Researchers measured H2O (ice) and found that its bulk modulus is 9.097 GPa.
When MnO (isothermal, 400 K) is measured, the bulk modulus is 143.7 GPa.
Researchers measured Be (polycrystal, 298 K) and found that its bulk modulus is 112 GPa.
Researchers measured CsBr (polycrystal, cubic, polycrystal average from single-crystal data, 293 K) and found that its bulk modulus is 16 GPa.
Researchers measured Co and found that its bulk modulus is 180 GPa.
When Ag (cubic, from single-crystal elastic constants, 293 K) is measured, the bulk modulus is 103.6 GPa.
Researchers measured Ge (powder, from equation-of-state fit) and found that its bulk modulus is 77 GPa.
Researchers measured Al2O3 (corundum) and found that its bulk modulus is 261 GPa.
Researchers measured MgO (adiabatic, Birch-Murnaghan fit) and found that its bulk modulus is 160 GPa.
When B6O is measured, the bulk modulus is 180 GPa.
When MnO (adiabatic, 350 K) is measured, the bulk modulus is 148 GPa.
When KBr (Fm-3m, rocksalt, isothermal, from compiled compressibilities, 298 K) is measured, the bulk modulus is 14.8 GPa.